In the laboratory, BeO shows a zone-centre TO phonon of 21.1 THz.

According to lab measurements, GaAs (F-43m, zincblende, 300 K) has a zone-centre TO phonon of 8.1 THz.